## Pd (film, electrodeposited coating)
Measured results
microindentation hardness: 260 kgf/mm²

## TiSi2 (Fddd, C54, 100 g load)
Measured results
microindentation hardness: 618 kgf/mm²

## AuIn
Measured results
microindentation hardness: 190 kgf/mm²

## MnSiO3 (rhodonite, phase in steel inclusions)
Measured results
microindentation hardness: 750 kgf/mm²

## Cu90.36Zn9.0Sn0.14Zr0.50 (polycrystal, solid solution, homogenized at 800 C and quenched)
Measured results
microindentation hardness: 157 kgf/mm²

## KBr (Fm-3m, (100) face, rock-salt, bulk value)
Measured results
microindentation hardness: 9 kgf/mm²

## TiN (Fm-3m, B1 (rock-salt))
Measured results
microindentation hardness: 1900 kgf/mm²

## NbZn3 (polycrystal, phase grains in two-phase Nb-Zn alloy, 20-50 g load, 298 K)
Measured results
microindentation hardness: 302 kgf/mm²

## Co3B (load 50 g)
Measured results
microindentation hardness: 1150 kgf/mm²

## WC (1173 K)
Measured results
microindentation hardness: 1300 kgf/mm²

## W2B5 (Mo2B5 type, hexagonal D8h, 100 g load, boron-deficient W2B5-x)
Measured results
microindentation hardness: 2700 kgf/mm²

## ZrB2 (30 g load)
Measured results
microindentation hardness: 2252 kgf/mm²